Values from experiment

formula & method & diffusion prefactor D0 [cm²/s] \\
\hline
Tl (polycrystal, bcc, for Au, 513 to 573 K) & experiment & 0.00052 \\
Fe (Fm-3m, γ (fcc), for C) & experiment & 0.1 \\
C (for Ni, along c, 1023 to 1333 K) & experiment & 2.2 \\
Zn0.9915Ag0.0085 (for Zn, 618 to 693 K) & experiment & 0.17 \\
Ni (Fm-3m, fcc, self-diffusion, for Ni) & experiment & 1.3 \\
Ni (for Mo) & experiment & 3 \\
Co0.599Ni0.401 (chemical interdiffusion, for Ni, 1153 to 1573 K) & experiment & 1.5 \\
Ti (polycrystal, beta, high-energy term of two-exponential fit, for Ti, 1173 to 1813 K) & experiment & 1.1 \\
Fe (Im-3m, bcc, interstitial diffusion, for N) & experiment & 0.0047 \\
Fe (for Fe, 953 to 1093 K) & experiment & 4.4 \\
Fe (Im-3m, bcc, below 1183 K, for C) & experiment & 0.0039 \\
Pd (dilute hydrogen isotope in solid Pd, for T, 289 to 323 K) & experiment & 0.011 \\
Nb (chemical diffusion, limit of 0% Ti, for Ti, 1273 to 1863 K) & experiment & 0.0025 \\
Se (for Se, in the basal plane) & experiment & 100 \\
Pd (for Pd) & experiment & 0.21 \\
AgI (β, for I, along a, 353 to 413 K) & experiment & 4.7e-10 \\